formula	Debye temperature (experimental) [K]
S (0 to 10 K)	165
Ta (measured at about half the Debye temperature)	240
BaY2F8 (from specific heat at 1.5-25 K, calorimetric)	389
KZnF3 (Pm-3m, cubic perovskite, from Hill-average sound velocities, elastic, 295 K)	437.3
Pb (from heat capacity near half the Debye temperature, calorimetric)	85
Tb (α', elastic, 0 K)	177
Y0.7Th0.3C1.58 (I-43d, sesquicarbide, Pu2C3 type, calorimetric)	346
BeO	1173
Tc (hexagonal)	422
C8Rb (calorimetric)	361.9
La1.8Ba0.2CuO4 (oxygen content 4-y, calorimetric)	394
Pt (calculated from compressibility, Poisson's ratio and density, elastic)	226
Al (low-temperature value, calorimetric)	426
Sb (limit T to 0 K, calorimetric)	220
Cr (mostly from low-temperature calorimetry)	630
Ge (calorimetric, 1 to 4 K)	366